{"formula": "Mn3O4 (non-collinear triangular structure)", "source": "experimental", "magnetic order": "ferrimagnetic"}
{"formula": "Mn5Si3 (P63/mcm, non-collinear)", "source": "experimental", "magnetic order": "antiferromagnetic"}